When SrRuO3 (film, compressively strained on (001) LSAT) is measured, the Curie temperature is 124 K.
Researchers measured Cu2MnAl (Heusler) and found that its Curie temperature is 603 K.
Researchers measured Nd1.5Gd0.5Fe16CoN2.9 (R-3m, powder, Th2Zn17 type) and found that its Curie temperature is 795 K.
Researchers measured La1.2Ca1.8Mn2O7 (I4/mmm, Sr3Ti2O7 type) and found that its Curie temperature is 240 K.
When Ca0.86La0.14Fe12O19 is measured, the Curie temperature is 718 K.
When GdCo2 (Fd-3m, MgCu2 type) is measured, the Curie temperature is 408 K.
When (NH4)2CuBr4(H2O)2 (tetragonal) is measured, the Curie temperature is 1.8 K.
Researchers measured FeCo and found that its Curie temperature is 1240 K.
Researchers measured YCo4B and found that its Curie temperature is 377 K.
When UGa2 is measured, the Curie temperature is 127 K.
Researchers measured Gd0.25Fe0.75 (amorphous, film) and found that its Curie temperature is 460 K.
Researchers measured La0.7Ca0.3MnO3 (approximate) and found that its Curie temperature is 200 K.
Researchers measured Nd0.5Sr0.5MnO3 (approximate; becomes charge-ordered antiferromagnet below about 150 K) and found that its Curie temperature is 250 K.
Researchers measured CoCr2O4 and found that its Curie temperature is 96 K.
When NdNiGe2 (Cmcm, CeNiSi2 type) is measured, the Curie temperature is 15 K.
Researchers measured Ni44Cu2Mn43In11 (polycrystal, austenite, austenite phase, above martensitic transformation at 272 K) and found that its Curie temperature is 325 K.
Researchers measured Gd (from scaling fit to critical-region magnetisation data) and found that its Curie temperature is 292 K.
When Cu(NH4)2Br4(H2O)2 (not deuterated) is measured, the Curie temperature is 1.8 K.
Researchers measured Zn0.5Ni0.5Fe2O4 (Fd-3m, ceramic, spinel) and found that its Curie temperature is 548 K.
When Nd0.5Sr0.5MnO3 (Imma, polycrystal, orthorhombic perovskite, field cooled, 0.05 T) is measured, the Curie temperature is 260 K.
When EuSe (approximate) is measured, the Curie temperature is 2.5 K.
Researchers measured Cu0.2Mn0.2Zn0.6Fe2O4 (oxygen-treated) and found that its Curie temperature is 339 K.
When Zn0.95Co0.05O (film) is measured, the Curie temperature is 150 K.
When Eu0.98Gd0.02O (Fm-3m, rock salt, approximate, EuO doped with 2% Gd) is measured, the Curie temperature is 140 K.
When TbNi4B is measured, the Curie temperature is 21 K.
Researchers measured UCoGe (Pnma, approximate) and found that its Curie temperature is 3 K.
When Fe5B2P (tetragonal, stoichiometric phase) is measured, the Curie temperature is 628 K.
When LiNi0.5Mn1.5O4 (spinel, ferrimagnetic) is measured, the Curie temperature is 129 K.
Researchers measured Sr2FeMoO6 (film, double perovskite, film on SrTiO3(100)) and found that its Curie temperature is 380 K.
When CrI3 is measured, the Curie temperature is 60 K.
When Gd2Fe16Co (R-3m, powder, Th2Zn17 type) is measured, the Curie temperature is 573 K.